Measured properties

According to lab measurements, Mg1.8Fe0.2SiO4 (olivine, isothermal, 298 K) has an elastic constant C55 of 78 GPa.
In the laboratory, Fe2SiO4 (fayalite (olivine), 298 K) shows an elastic constant C55 of 46 GPa.
In the laboratory, LiGaO2 (mm2) shows an elastic constant C55 of 47 GPa.
In the laboratory, In (300 K) shows an elastic constant C55 of 6.5 GPa.
According to lab measurements, Mg2SiO4 (wadsleyite (β)) has an elastic constant C55 of 122 GPa.
According to lab measurements, CdS (298 K) has an elastic constant C55 of 15 GPa.
In the laboratory, MgSiO3 (enstatite, orthorhombic pyroxene, 298 K) shows an elastic constant C55 of 76 GPa.